Values from experiment

compound	electron–phonon coupling constant (lab-measured)
Pb (empirical, from tunnelling or Tc measurements)	1.55
Al	0.43
Cd (recommended thermodynamic lambda)	0.4
Hg (α, empirical, from tunnelling or Tc measurements)	1.6
Hf (empirical, from tunnelling, Tc and specific heat)	0.34
Ti	0.36
Be (empirical, from tunnelling, Tc and specific heat)	0.24
BaPtSi3 (I4mm, BaNiSn3 type)	0.5
C8KHg (from measured Tc and Debye temperature, Coulomb pseudopotential 0.1 assumed, McMillan)	0.45
Sn (empirical value)	0.72
Mo0.8Re0.2 (bcc, from measured Tc with mu* = 0.13, McMillan)	0.68
La (tunnelling)	0.8
Re (P63/mmc, hcp)	0.37
Ta (from Tc and Debye temperature with mu* = 0.13, McMillan)	0.65
Ba0.625K0.375BiO3 (tunnelling)	1
V3Si (Pm-3n, A15)	1.29